According to lab measurements, ZnK2(SO4)2(H2O)6 (at 589 nm, least principal value, 298 K) has a refractive index of 1.5.
According to lab measurements, H10K2Al6(PO4)10(H2O)15 (at 589 nm, middle principal value) has a refractive index of 1.5.
According to lab measurements, Ag3AsS3 (at 10600 nm, in the basal plane, 293 K) has a refractive index of 2.7.
In the laboratory, S (at 589 nm, α, orthorhombic, greatest principal value) shows a refractive index of 2.2.
According to lab measurements, Ca3PbZn4(SiO4)4 (P21/m, at 589 nm, esperite, least principal value) has a refractive index of 1.8.
In the laboratory, NaF (at 912 nm) shows a refractive index of 1.3.
In the laboratory, Ca4B4(BO4)(SiO4)3(OH)3(H2O) (at 589 nm, bakerite, greatest principal value) shows a refractive index of 1.7.
According to lab measurements, Al2O3 (at 589 nm, hexagonal, along c, 298 K) has a refractive index of 1.8.
In the laboratory, Ta2O5 (film, at 550 nm, listed for 250 C, probably substrate temperature) shows a refractive index of 2.2.
According to lab measurements, LiAlSiO4 (at 589 nm, low eucryptite, trigonal, greatest principal value) has a refractive index of 1.6.
In the laboratory, KAl2(AlSi3O10)(OH)2 (at 589 nm, muscovite, natural pink muscovite, minor Fe, Mn, Li, Rb, F, least principal value) shows a refractive index of 1.6.
In the laboratory, HgGa2S4 (at 632.8 nm, along c, 298 K) shows a refractive index of 2.5.
According to lab measurements, Na4B10O17(H2O)4 (at 589 nm, biringuccite, least principal value) has a refractive index of 1.5.
According to lab measurements, Ag3AsS3 has a refractive index of 2.7.
According to lab measurements, Al2SiO5 (at 589 nm, andalusite, single value for birefringent crystal) has a refractive index of 1.6.
According to lab measurements, CaMgSiO4 (at 589 nm, monticellite, least principal value) has a refractive index of 1.6.
According to lab measurements, LiNbO3 (at 632.8 nm, 5 mol% MgO-doped, Li/Nb = 0.97, along c) has a refractive index of 2.2.
In the laboratory, GaP (F-43m, at 659 nm, zincblende) shows a refractive index of 3.3.
In the laboratory, MgSO4(H2O) (at 589 nm, kieserite, least principal value) shows a refractive index of 1.5.
According to lab measurements, BeAlSiO4(OH) (at 589 nm, euclase, middle principal value) has a refractive index of 1.7.
In the laboratory, Ca3Al2Si3O12 (at 589 nm, grossularite) shows a refractive index of 1.7.
In the laboratory, KH2PO4 (at 404.7 nm, tetragonal, along c, 298 K) shows a refractive index of 1.5.
In the laboratory, NH4H2AsO4 (at 589.3 nm, tetragonal, paraelectric, in the basal plane) shows a refractive index of 1.6.
In the laboratory, BaTiO3 (at 633 nm, tetragonal, in the basal plane) shows a refractive index of 2.4.
In the laboratory, KI (at 1000 nm, cubic) shows a refractive index of 1.6.
In the laboratory, Al2O3 (at 690 nm, ruby, Cr-doped, in the basal plane) shows a refractive index of 1.8.
According to lab measurements, YAlO3 (at 1060 nm, perovskite, along c) has a refractive index of 2.
According to lab measurements, Ag3AsS3 (at 1530 nm, proustite, in the basal plane, 293 K) has a refractive index of 2.8.
In the laboratory, Ca6Si2O7(OH)6 (P-3, at 589 nm, jaffeite, along c) shows a refractive index of 1.6.
In the laboratory, Na2SO4 (at 589 nm, orthorhombic, single listed value) shows a refractive index of 1.5.
According to lab measurements, Al2O3 (at 92 nm) has a refractive index of 1.2.
In the laboratory, MnSO4(H2O)1 (at 589 nm, szmikite, anisotropic crystal) shows a refractive index of 1.6.